Laboratory data

| composition | density [g/cm³], measured |
|---|---|
| AgI (F-43m, polycrystal, B3) | 5.667 |
| NH4Fe(SO4)2(H2O)12 (cubic phase I) | 1.713 |
| Co(NH3)5Cl3 (orthorhombic) | 1.819 |
| FeS (troilite) | 4.7 |
| PH3 (103 K) | 0.896 |
| CaCl2 (orthorhombic) | 2.22 |
| ZnSO4(H2O)7 (293 K) | 1.974 |
| CaB2Si2O8 (danburite) | 2.98 |
| Fe3O4 (Fd-3m, magnetite, inverse spinel, calculated from measured cell, natural crystal) | 5.196 |
| AgO (298 K) | 7.5 |
| Gd (293 K) | 7.886 |
| EuSF (P4/nmm, tetragonal PbFCl type) | 6.669 |
| Na2CrO4(H2O)10 (293 K) | 1.48 |
| TiOCl (FeOCl type, 293 K) | 3.14 |
| Sb2O3 (powder, white pigment, printed as relative density) | 5.67 |
| Pr6O11 (printed as relative density) | 6.88 |